Reported measurements

Q: What magnetic anisotropy constant has been measured for FePt (P4/mmm, L1_0, uniaxial Ku)?
A: 6.6 MJ/m³.

Task: give the experimental result for CoFe2O4 (Fd-3m, spinel, K1, 293 K).
Answer: magnetic anisotropy constant 0.27 MJ/m³

Q: What magnetic anisotropy constant has been measured for Fe0.105Co0.099Ni0.796 (K1; composition converted from mass %, 473 K)?
A: -0.0002 MJ/m³.

Q: What magnetic anisotropy constant has been measured for Y3Fe5O12 (K1, doped with 0.23 wt% Ru and 0.14 wt% Zn, 77 K)?
A: 0.038 MJ/m³.

Q: What magnetic anisotropy constant has been measured for Ni (K1, with K2 taken as 0, 298 K)?
A: -0.00512 MJ/m³.

Task: give the experimental result for Fe2O3 (powder, γ, inverse spinel, magnetocrystalline).
Answer: magnetic anisotropy constant -0.0046 MJ/m³

Task: give the experimental result for Gd3Fe5O12 (garnet, 4.2 K).
Answer: magnetic anisotropy constant -0.023 MJ/m³

Q: What magnetic anisotropy constant has been measured for YCo5 (P6/mmm, CaCu5 type)?
A: 5.5 MJ/m³.

Q: What magnetic anisotropy constant has been measured for Co0.01Fe2.99O4 (K1, 300 K)?
A: 0 MJ/m³.

Task: give the experimental result for MnAl0.9 (film, perpendicular anisotropy constant, epitaxial film on GaAs(001) grown at 350 C, chemical order 0.9).
Answer: magnetic anisotropy constant 0.774 MJ/m³

Q: What magnetic anisotropy constant has been measured for Fe2B (tetragonal, 293 K)?
A: -0.43 MJ/m³.

Q: What magnetic anisotropy constant has been measured for Gd0.8Er2.2Fe4.5Ga0.5O12 (film, garnet, cubic K1, epitaxial (111) film, 298 K)?
A: -0.000185 MJ/m³.

Q: What magnetic anisotropy constant has been measured for MnFe2O4 (cubic ferrite, 293 K)?
A: -0.0028 MJ/m³.

Task: give the experimental result for Er (uniaxial, 4.2 K).
Answer: magnetic anisotropy constant 12 MJ/m³

Task: give the experimental result for Y2Co17 (hexagonal, 298 K).
Answer: magnetic anisotropy constant -0.34 MJ/m³

Q: What magnetic anisotropy constant has been measured for Fe3C (Pnma, cementite, magnetocrystalline anisotropy energy, easy axis c, hard axis a, 5 K)?
A: 0.334 MJ/m³.